[lab-measured] LaNi5H6.5 (β, for H, 331 to 375 K): activation energy of diffusion = 410 meV
[lab-measured] PdH0.71 (β, fcc, below 200 K, for H): activation energy of diffusion = 130 meV
[lab-measured] Cu (for H, 703 to 908 K): activation energy of diffusion = 423 meV
[lab-measured] Ni (dilute tritium, for T): activation energy of diffusion = 395 meV
[lab-measured] Ti64Co16Fe16H93.4 (Fd-3m, E93, for H, 210 to 290 K): activation energy of diffusion = 363 meV
[lab-measured] Ni (Fm-3m, fcc, for T): activation energy of diffusion = 395 meV
[lab-measured] LaNi5H6 (for H): activation energy of diffusion = 249 meV
[lab-measured] Ti2FeO0.23H2.84 (Fd-3m, E93, for H, 200 to 290 K): activation energy of diffusion = 185 meV